When FeAl (Pm-3m, B2, near-stoichiometric composition, for Fe) is measured, the activation energy of diffusion is 262 kJ/mol.
When SiO2 (amorphous, silica glass, for Ne) is measured, the activation energy of diffusion is 48 kJ/mol.
When H2O (P63/mmc, ice Ih, for H) is measured, the activation energy of diffusion is 60 kJ/mol.
When Cu (for Fe, 1103 to 1347 K) is measured, the activation energy of diffusion is 217 kJ/mol.
Researchers measured Ge (for Ge, 1063 to 1198 K) and found that its activation energy of diffusion is 307 kJ/mol.
Researchers measured MgO (for Ba, 2173 to 2723 K) and found that its activation energy of diffusion is 340 kJ/mol.
When La0.6Sr0.4FeO3 (chemical diffusion, oxygen-deficient (3-x), for O) is measured, the activation energy of diffusion is 81 kJ/mol.
Researchers measured Cd (P63/mmc, hcp, for Cd, along c) and found that its activation energy of diffusion is 78 kJ/mol.
When Cu2O (for Zn, 1173 to 1323 K) is measured, the activation energy of diffusion is 129 kJ/mol.
When Cu (Fm-3m, fcc, for Cu) is measured, the activation energy of diffusion is 213 kJ/mol.
Researchers measured Al (chemical diffusion, alpha-phase solid solution, for Li, 673 to 873 K) and found that its activation energy of diffusion is 119 kJ/mol.
When Ca0.8Na0.2Al1.8Si2.2O8 (plagioclase (bytownite), coupled CaAl-NaSi interdiffusion, at 1 atm, for CaAl-NaSi) is measured, the activation energy of diffusion is 516 kJ/mol.